In the laboratory, AmH2.67 (cubic, 300 K) shows a unit cell of a = 5.34 Å.